Values from experiment

formula	quadrupole splitting (measured) [mm/s]
SbCl5 (polycrystal, given as e2qQ, negative sign; frozen liquid, for Sb, 78 K)	4.4
Fe2O3 (R-3c, hematite, antiferromagnetic state below Morin transition, positive sign, for Fe)	0.4
Sn10F34 (Sn(IV) site, for Sn)	0.99
NaFe(SO4)2 (powder, monoclinic, for Fe, 298 K)	0.41